Measured properties

Researchers measured Ni3.3Te2 (monoclinic superstructure of Cu2Sb type (mP10)) and found that its unit cell is a = 7.54 Å, b = 3.8 Å, c = 6.09 Å.
Researchers measured Nd2Pb(SiSe4)2 (trigonal) and found that its unit cell is a = 9.3 Å, c = 27.67 Å.